Reported measurements

Measurements on TiCuSi0.4Ge0.6 (E-phase, TiNiSi type, Pbnm setting) yield a unit cell of a = 7.21 Å, b = 6.24 Å, c = 3.78 Å.